composition & method & standard entropy [J/(mol K)] \\
\hline
MoO2 (298 K) & experiment & 50 \\
Si (298 K) & experiment & 19 \\
MoCl5 (monoclinic, 298 K) & experiment & 225 \\
Fe0.95O (wustite, 298 K) & experiment & 59 \\
MgF2 (298 K) & experiment & 57 \\
RuO4 (298 K) & experiment & 141 \\
HgS (298 K) & experiment & 82 \\
CeO2 (fluorite, 298 K) & experiment & 62 \\